Reported measurements

compound	magnetic order (experimental)
Cr0.98Os0.02	antiferromagnetic